Laboratory data

Q: What unit cell has been measured for Pb2SiS4 (monoclinic)?
A: c = 16.83 Å.